Experimental results

K2MoO4 by measurement -> heat of fusion 39 kJ/mol
CaFe2O4 by measurement -> heat of fusion 108 kJ/mol
As2O3 (claudetite) by measurement -> heat of fusion 18 kJ/mol
Na2CO3 by measurement -> heat of fusion 29 kJ/mol
PbCl2 (Pnma, C23) by measurement -> heat of fusion 22 kJ/mol
Zn(NO3)2(H2O)6 (congruent melting) by measurement -> heat of fusion 40 kJ/mol
AgCl by measurement -> heat of fusion 13 kJ/mol
Ti3O5 (β) by measurement -> heat of fusion 138 kJ/mol